Measured properties

formula	spin-orbit splitting of the valence band (lab-measured) [eV]
CuAlS2	0
Ge (cubic)	0.297
CdTe (F-43m, zincblende, low temperature)	0.9
CdSiAs2 (300 K)	0.297